NbRh is a metallic conductor, and has no band gap. Rhodium diselenide has a 0.6 eV band gap. What is the band gap of RhAsSb? It is approximately 0.4 eV. What is the band gap of Rh₃Y? It has none, as it is a metal. Rh₂O₃ (I) is a semiconductor. Its band gap is 1.4 eV. The band gap of TiRh₃ is 0 eV, as it is metallic.